Experimental results

When Ti0.45Nb0.45Mo0.10 (annealed 1300 C, cold rolled) is measured, the superconducting temperature is 6.7 K. Researchers measured (V0.936Re0.064)3Si (Pm-3n, Cr3Si type) and found that its superconducting temperature is 4.7 K. Researchers measured LiTi2O4 (approximate) and found that its superconducting temperature is 14 K. When LuRh2 (Laves) is measured, the superconducting temperature is 1.3 K. Researchers measured Hg (α) and found that its superconducting temperature is 4.16 K. When OsW2 (P42/mnm, D8_b (sigma, FeCr type)) is measured, the superconducting temperature is 3.81 K. Researchers measured Sr2RuO4 (layered perovskite, bulk phase) and found that its superconducting temperature is 1.5 K. Researchers measured Pr0.88LaCe0.12CuO4 (optimally doped, post-annealed in Ar at 970 C) and found that its superconducting temperature is 24 K. Researchers measured B4NdRh4 (B4CeCo4 type) and found that its superconducting temperature is 5.3 K. When Bi2Sr2Ca2Cu3O10 is measured, the superconducting temperature is 120 K. Researchers measured YBa2Cu3O7 (film, zero resistance, c-axis film on MgO) and found that its superconducting temperature is 83 K. Researchers measured PdH0.85 and found that its superconducting temperature is 2.1 K. When HgBa2CaCu2O6 (film, 1212, zero resistance, oxygen content not determined) is measured, the superconducting temperature is 97 K. When YBa2Cu3O6.98 (ceramic, onset, transition complete at 78 K) is measured, the superconducting temperature is 93 K. Researchers measured Mo2C (β, L'3) and found that its superconducting temperature is 2.78 K. When Y0.5Lu0.5Ba2Cu3O7 is measured, the superconducting temperature is 96 K. When Y3Ir4Sn13 (Pr3Rh4Sn13 type, cP40) is measured, the superconducting temperature is 2.2 K. Researchers measured (Pb0.75Cu0.25)Sr2(Y0.4Ca0.6)Cu2O7 (film, 1212 tetragonal, onset) and found that its superconducting temperature is 86 K. Researchers measured Mg(B0.8C0.2)2 (polycrystal, nominal composition) and found that its superconducting temperature is 19.7 K. Researchers measured UPt3 (polycrystal, in 0.5 T magnetic field) and found that its superconducting temperature is 0.35 K. When GeTe (approximate, degenerate semiconductor, depends on carrier concentration) is measured, the superconducting temperature is 0.1 K. Researchers measured Cs2RbC60 (fcc, generally onset of transition) and found that its superconducting temperature is 33 K. When Zr is measured, the superconducting temperature is 0.53 K. When PdTe2.1 is measured, the superconducting temperature is 1.89 K. When Rh0.12Zr0.88 (cubic) is measured, the superconducting temperature is 11 K. Researchers measured Fe1.07Te0.5Se0.5 (polycrystal, approximate, nominal composition, sintered) and found that its superconducting temperature is 14 K. Researchers measured YBa2Cu2.94Ni0.06O7 (polycrystal) and found that its superconducting temperature is 81.4 K. Researchers measured YBa2Cu3O6.65 and found that its superconducting temperature is 60 K. Researchers measured La1.8Sr0.2CuO4 (polycrystal, approximate) and found that its superconducting temperature is 36 K. When TlBa2Ca3Cu4O11 (approximate, ideal formula) is measured, the superconducting temperature is 110 K. Researchers measured Pd1.05Te2 and found that its superconducting temperature is 1.77 K. Researchers measured Sn (zero field) and found that its superconducting temperature is 3.7 K.